Values from experiment

- Cu3As (298.15 K): heat capacity (measured) 93.08 J/(mol K)
- Mg3Sb2 (298 K): heat capacity (measured) 124 J/(mol K)
- As (α, grey, 298 K): heat capacity (measured) 25 J/(mol K)
- Cu2O (Pn-3m, cuprite, 298 K): heat capacity (measured) 62.54 J/(mol K)